Values from experiment

formula & method & unit cell \\
\hline
Al2O3 (chi, hexagonal, hexagonal cell assignment, longer c-axis cell) & experiment & c = 13.44 Å \\
SrNH (Fm-3m, NaCl type) & experiment & a = 5.45 Å \\
BaNpO4 (orthorhombic) & experiment & a = 5.73 Å, b = 8.08 Å, c = 8.167 Å \\
CeOFeAs (P4/nmm, undoped, 298 K) & experiment & a = 3.996 Å, c = 8.648 Å \\
Ta2N (L'3) & experiment & a = 3.06 Å, c = 4.96 Å \\
DyPt2Al3 (powder, YPt2Al3 type) & experiment & a = 10.813 Å, b = 18.727 Å, c = 4.139 Å \\
Ba7.76Si46 (Pm-3n, type I clathrate) & experiment & a = 10.314 Å \\
(NH4)2B3PO7(OH)2 (monoclinic) & experiment & a = 4.426 Å, b = 12.772 Å, c = 16.082 Å \\
PbSe (Fm-3m, cubic) & experiment & a = 6.125 Å \\
La0.2Sr0.8Co0.2Fe0.8O3 (Pm-3m, ceramic, cubic perovskite, oxygen-deficient, O content 3-delta) & experiment & a = 3.82 Å \\
Ba(Eu0.5Nb0.5)O3 (Fm-3m, (NH4)3FeF6 type ordered perovskite) & experiment & a = 8.507 Å \\
TiC & experiment & a = 4.328 Å \\